Laboratory data

formula, source, refractive index
"HFeO2 (Pnma, at 589 nm, goethite, middle principal value)", experimental, 2.393